compound	melting point (lab-measured) [°C]
ClOSO2F	-84
PbF4 (tetragonal)	600
ZrO2 (Fm-3m, cubic, CaF2 type)	2680
Be4B (tetragonal, approximate)	1160
CoAl (Pm-3m, CsCl type)	1630
TaBr5	280
MnO (nonstoichiometric Mn1±xO)	1840
La2.1Pb2Bi5.9S14 (congruent, approximate)	800